Measured properties

## Fe80B20 (amorphous, metallic glass)
Experimental results
density: 7.4 g/cm³

## CaC2 (tetragonal, 298 K)
Experimental results
density: 2.22 g/cm³

## Al3(OH)3(PO4)2(H2O)5 (wavellite, 298 K)
Experimental results
density: 2.36 g/cm³

## Ca3Al2O6 (cubic, 298 K)
Experimental results
density: 3.038 g/cm³